Measured properties

Experiments find that ZnS (grade ZnS(s)) has a linear thermal expansion coefficient of 6.8 10⁻⁶/K.

Experiment gives Cu2GeS3 (300 K) a linear thermal expansion coefficient of 7.2 10⁻⁶/K.

Experiment gives Cd (in the basal plane, 293 to 373 K) a linear thermal expansion coefficient of 19 10⁻⁶/K.

Experiment gives Pb (fcc, 293 K) a linear thermal expansion coefficient of 29 10⁻⁶/K.

Experiments find that Al6Si2O13 (mullite, average value) has a linear thermal expansion coefficient of 5.3 10⁻⁶/K.

Experiments find that La0.7Sr0.3FeO3 (ceramic, perovskite, oxygen-deficient (3-delta), 298 to 1048 K) has a linear thermal expansion coefficient of 12 10⁻⁶/K.

Experiments find that SiO2 (amorphous, fused silica, Corning code 7940 glass, 273 to 573 K) has a linear thermal expansion coefficient of 0.56 10⁻⁶/K.

Experiment gives In (along c, 293 K) a linear thermal expansion coefficient of -9.6 10⁻⁶/K.

Experiment gives NaI a linear thermal expansion coefficient of 45 10⁻⁶/K.

Experiments find that Ni (polycrystal, cast and annealed, 99.4% Ni, 293 to 373 K) has a linear thermal expansion coefficient of 13 10⁻⁶/K.

Experiments find that Ta (polycrystal, 83 to 293 K) has a linear thermal expansion coefficient of 6.2 10⁻⁶/K.

Experiments find that Cu (polycrystal, rolled, 99.9% Cu, 293 to 373 K) has a linear thermal expansion coefficient of 17 10⁻⁶/K.

Experiments find that MgF2 (mean coefficient) has a linear thermal expansion coefficient of 16 10⁻⁶/K.

Experiments find that Cr (1900 K) has a linear thermal expansion coefficient of 19 10⁻⁶/K.

Experiments find that Ag (Fm-3m, fcc) has a linear thermal expansion coefficient of 19 10⁻⁶/K.

Experiments find that TiSi2 has a linear thermal expansion coefficient of 10 10⁻⁶/K.

Experiment gives SiO2 (amorphous, transparent fused silica) a linear thermal expansion coefficient of 0.5 10⁻⁶/K.

Experiments find that Al2O3 (ceramic, 99.6% pure, 3.88 g/cm3, 298 to 1073 K) has a linear thermal expansion coefficient of 8 10⁻⁶/K.

Experiments find that Ti2AlC (ceramic) has a linear thermal expansion coefficient of 9.6 10⁻⁶/K.

Experiment gives Li (polycrystal, 95 K) a linear thermal expansion coefficient of 17 10⁻⁶/K.

Experiments find that CuCl (F-43m, zincblende, 293 K) has a linear thermal expansion coefficient of 14 10⁻⁶/K.

Experiments find that Nb2Be17 (polycrystal, 300 to 1255 K) has a linear thermal expansion coefficient of 14 10⁻⁶/K.

Experiments find that BeAl2O4 (chrysoberyl, along principal axis 1 of 3) has a linear thermal expansion coefficient of 6 10⁻⁶/K.

Experiments find that Al2O3 (R-3c, ceramic, α (corundum), 99.9% pure, 298 to 1473 K) has a linear thermal expansion coefficient of 8.3 10⁻⁶/K.

Experiments find that CuGaTe2 (I-42d, chalcopyrite, 300 K) has a linear thermal expansion coefficient of 6.9 10⁻⁶/K.

Experiments find that Na5SmSi4O12 (along a, 293 to 801 K) has a linear thermal expansion coefficient of 6.9 10⁻⁶/K.

Experiment gives VC0.88 (mean value) a linear thermal expansion coefficient of 8.2 10⁻⁶/K.

Experiments find that Cr2O3 (hexagonal) has a linear thermal expansion coefficient of 6 10⁻⁶/K.

Experiment gives Mo (at STP) a linear thermal expansion coefficient of 5 10⁻⁶/K.

Experiments find that TiB2 (CVD fiber) has a linear thermal expansion coefficient of 7.9 10⁻⁶/K.

Experiments find that Tl (273 to 563 K) has a linear thermal expansion coefficient of 34 10⁻⁶/K.

Experiments find that BaB6 (Pm-3m, CaB6 type) has a linear thermal expansion coefficient of 6.5 10⁻⁶/K.